Au (Fm-3m, fcc (A1), 298 K) | experimental | standard entropy 47.39 J/(mol K)
SiO2 (γ-tridymite, 298 K) | experimental | standard entropy 43.51 J/(mol K)